Au (373 K) by measurement -> resistivity 2.8 μΩ cm
Na (293 K) by measurement -> resistivity 4.4 μΩ cm
Ag (conductivity) by measurement -> resistivity 1.67 μΩ cm
Pt (99.999% pure, annealed, residual resistivity ratio 100, 500 K) by measurement -> resistivity 18.45 μΩ cm
Po (residual resistivity subtracted, 273.15 K) by measurement -> resistivity 42 μΩ cm
Co (298 K) by measurement -> resistivity 5.6 μΩ cm
Ag0.798Pd0.202 by measurement -> resistivity 11.1 μΩ cm
Fe29Ni49P14B6Si2 (amorphous) by measurement -> resistivity 173 μΩ cm
Hg (rhombohedral, in the basal plane, 200 K) by measurement -> resistivity 19.71 μΩ cm
Au0.2648Pd0.7352 (273 K) by measurement -> resistivity 24.65 μΩ cm
Cu0.890Al0.110 (5 wt% Al, 293 K) by measurement -> resistivity 9.61 μΩ cm
Ni0.60Fe0.10Co0.30 (film, thin film, magnetisation perpendicular to current) by measurement -> resistivity 20 μΩ cm
La (dhcp, 298 K) by measurement -> resistivity 61.5 μΩ cm
ThN (high-density zone-melted, interpolated between measurements, 600 K) by measurement -> resistivity 34.5 μΩ cm
Tb (hcp) by measurement -> resistivity 111 μΩ cm
Zr (973.2 K) by measurement -> resistivity 128 μΩ cm